## Ti (β bcc, 1158 K)
Experimental results
density: 4.35 g/cm³

## PCl5 (194 K)
Experimental results
density: 2.205 g/cm³

## Al2O3 (fibers, 298 K)
Experimental results
density: 3.97 g/cm³

## Ba3Mg2Fe24O41 (Z-type hexaferrite)
Experimental results
density: 5.2 g/cm³

## HgS (cinnabar, natural, specific gravity)
Experimental results
density: 8.1 g/cm³

## MgSiO3 (orthorhombic, X-ray density, 298 K)
Experimental results
density: 3.198 g/cm³

## Tb
Experimental results
density: 8.2394 g/cm³

## Ca9Cd4Bi9 (Pbam, Ca9Mn4Bi9 type)
Experimental results
density: 6.53 g/cm³